Reported measurements

| composition | zone-centre LO phonon [cm⁻¹], experimental |
|---|---|
| CdS (P63mc, wurtzite, A1, 77 K) | 305 |
| InN (F-43m, zincblende) | 586 |
| KBr | 167 |
| Ga0.47In0.53As (GaAs-like mode) | 273 |
| SiC (F-43m, 3C, zero-pressure value of fit to pressure-dependent data, 298 K) | 972.7 |
| GaN (P63mc, wurtzite, A1) | 744 |
| Ga0.514In0.486P (film, InP-like mode, disordered alloy, 298 K) | 362.4 |
| Cd0.51Mn0.49Te (film, MnTe-like LO2 mode, 80 K) | 208 |
| SiC (film, 3C, free-standing 9.1 um film, Si substrate removed, 298 K) | 974.6 |
| AlN (film, h-AlN, E1, nanocrystalline film deposited at 450 C) | 925 |
| In0.36Ga0.64N (P63mc, film, wurtzite, A1, main component of two-peak fit, grown at 940 C) | 685 |
| Al0.14Ga0.86As (AlAs-like mode) | 369 |
| SiC (film, 3C, 9.1 um film on Si(100), under tensile biaxial stress, 298 K) | 973.2 |
| CuBr (zincblende, 40 K) | 170 |
| ZnS0.015Se0.985 (S-like (ZnS-like) mode of two-mode mixed crystal) | 299 |
| BaF2 | 328 |